Reported measurements

Researchers measured AgBr (for Ag) and found that its Frenkel pair formation energy is 24 kcal/mol.

When CaF2 is measured, the Frenkel pair formation energy is 59 kcal/mol.

Researchers measured BaF2 (anion Frenkel, for F) and found that its Frenkel pair formation energy is 44 kcal/mol.